Measured properties

Q: What refractive index has been measured for CdS (at 600 nm)?
A: 2.506.